{"formula": "Dy(OH)2Cl (1s monoclinic)", "source": "experimental", "unit cell": "c = 6.63 Å"}
{"formula": "Na3Mg(CO3)2Cl (northupite)", "source": "experimental", "unit cell": "a = 13.98 Å"}
{"formula": "U3F12(H2O)", "source": "experimental", "unit cell": "a = 12.159 Å, b = 11.846 Å, c = 8.541 Å"}
{"formula": "VC0.75 (Fm-3m, NaCl type)", "source": "experimental", "unit cell": "a = 4.136 Å"}
{"formula": "Zn3In2S6 (P3m1)", "source": "experimental", "unit cell": "a = 3.87 Å, c = 18.9 Å"}
{"formula": "Ti2SnC (MAX phase)", "source": "experimental", "unit cell": "a = 3.16 Å, c = 13.67 Å"}
{"formula": "TeO2 (paratellurite)", "source": "experimental", "unit cell": "a = 4.79 Å"}
{"formula": "MgO (face-centred cubic)", "source": "experimental", "unit cell": "a = 4.213 Å"}